Reported measurements

| compound | unit cell, experimental |
|---|---|
| CoSb (NiAs type) | a = 3.88 Å |
| Y3Al5O12 | a = 12.01 Å |
| SmVO3 (perovskite, pseudocubic cell) | a = 3.89 Å |
| TaN (Fm-3m, δ, NaCl type, 298 K) | a = 4.336 Å |
| BaRuO3 (ceramic, 6H) | a = 5.71 Å, c = 14 Å |
| U2O5 (β, hexagonal) | a = 3.813 Å, c = 13.18 Å |
| Si3N4 (β) | c = 2.906 Å |
| ScNi4In (F-43m, MgCu4Sn type) | a = 6.872 Å |
| GaSe (P63/mmc, β (GaS type), β assignment uncertain) | a = 3.755 Å |
| LaCd (bcc) | a = 3.905 Å |
| H2O (ice V, high-pressure phase held at 1 atm, 98 K) | a = 9.22 Å, b = 7.54 Å, c = 10.35 Å |
| Ni(OH)2 | a = 3.12 Å, c = 4.6 Å |